Table 7. Band-gap energy of some solids
Material	E_g (eV)
Ti₃S	0
potassium hexatitanate	3.5